In the laboratory, SiO2 (α-quartz) shows a piezoelectric coefficient d11 of 2.331 pC/N.
According to lab measurements, La3Ga5SiO14 (langasite type, 298 K) has a piezoelectric coefficient d11 of 6.2 pC/N.
According to lab measurements, La3Ga5GeO14 has a piezoelectric coefficient d11 of 6.59 pC/N.
According to lab measurements, Ca3NbGa3Si2O14 (langasite type, 298 K) has a piezoelectric coefficient d11 of 4 pC/N.
In the laboratory, GaPO4 (alpha-quartz type, IEEE 176-1987 signs, right-handed crystal, 973 K) shows a piezoelectric coefficient d11 of 4.5 pC/N.
According to lab measurements, SiO2 (quartz) has a piezoelectric coefficient d11 of 2.17 pC/N.
According to lab measurements, Ca3TaGa3Si2O14 (langasite structure, ordered, 298 K) has a piezoelectric coefficient d11 of 4.6 pC/N.
In the laboratory, SiO2 (P3221, quartz) shows a piezoelectric coefficient d11 of 2.3 pC/N.
According to lab measurements, La3Ga5SiO14 (Ca3Ga2Ge4O14 type) has a piezoelectric coefficient d11 of 6.15 pC/N.
In the laboratory, SiO2 (quartz, along a) shows a piezoelectric coefficient d11 of 2.17 pC/N.
According to lab measurements, BaMgF4 (isothermal, 293 K) has a piezoelectric coefficient d11 of 8.1 pC/N.
According to lab measurements, SiO2 (α-quartz, 773 K) has a piezoelectric coefficient d11 of 1.74 pC/N.
In the laboratory, SiO2 (quartz, X-cut) shows a piezoelectric coefficient d11 of -2.3 pC/N.